Values from experiment

Cu (fcc, derived from single-crystal elastic constants, along [311]) | experimental | Young's modulus 96.2 GPa
Ba0.95Ca0.05TiO3 (ceramic, composition converted from mass percent) | experimental | Young's modulus 122 GPa
Ag | experimental | Young's modulus 74 GPa
Ca | experimental | Young's modulus 23.54 GPa
Ti (polycrystal, commercially typical pure metal) | experimental | Young's modulus 107 GPa
Be2C | experimental | Young's modulus 317 GPa
W (polycrystal, bcc) | experimental | Young's modulus 409.6 GPa
ZrO2 | experimental | Young's modulus 167 GPa
Mg (polycrystal) | experimental | Young's modulus 44.13 GPa
SiC (ceramic, alpha, sintered, nearly fully dense, B and C sintering aids, 298 K) | experimental | Young's modulus 410 GPa
B4C | experimental | Young's modulus 439.34 GPa
ZrO2 (293 K) | experimental | Young's modulus 242 GPa
W (drawn wire, approximate) | experimental | Young's modulus 407 GPa
MgO (along [100], 293 K) | experimental | Young's modulus 245 GPa
Si (typical IC wafer) | experimental | Young's modulus 150 GPa
Al2O3 (polycrystal, spun fibre) | experimental | Young's modulus 380 GPa
Ni | experimental | Young's modulus 219.67 GPa
TiFe1.33Sb (polycrystal, half-Heusler, hot-pressed) | experimental | Young's modulus 194.4 GPa
AlN (whiskers) | experimental | Young's modulus 380 GPa
Bi0.5Sb1.5Te3 (polycrystal, spark plasma sintered, grain size about 0.5 um) | experimental | Young's modulus 48 GPa
Ti0.745Al0.255 (P63/mmc, α2-Ti3Al (DO19), 300 K) | experimental | Young's modulus 144 GPa
CaF2 | experimental | Young's modulus 96 GPa
Pt (bonding wire) | experimental | Young's modulus 157 GPa
Au (Fm-3m, fcc, 293 K) | experimental | Young's modulus 77 GPa
Fe (α, bcc) | experimental | Young's modulus 215 GPa
(Nb0.8Ti0.2)4AlC3 (polycrystal, fully dense, hot-pressed, 1773 K) | experimental | Young's modulus 294 GPa
SiC (ceramic, sintered, 1673 K) | experimental | Young's modulus 372 GPa
Ti (polycrystal, commercially pure 99.5% Ti, annealed, 298 K) | experimental | Young's modulus 102.7 GPa
Al2O3 (ceramic, technical ceramic, density 3.85 g/cm3, 293 K) | experimental | Young's modulus 370 GPa
BeO (ceramic, ceramic of density 2.80 g/cm3) | experimental | Young's modulus 300 GPa
V (polycrystal, 298 K) | experimental | Young's modulus 129 GPa
Al2O3 (ceramic, mean over range, 300 to 1260 K) | experimental | Young's modulus 370 GPa